Measured properties

Measurements on CaMgSi2O6 (diopside, 298 K) yield an elastic constant C46 of 7.3 GPa. Measurements on CoSO4(H2O)7 (monoclinic, 298 K) yield an elastic constant C46 of 1.6 GPa. Measurements on Na0.47Ca0.53Al1.53Si2.47O8 (plagioclase, natural An53, finely twinned, treated as monoclinic, X=a Y=b Z=c*) yield an elastic constant C46 of -1.6 GPa.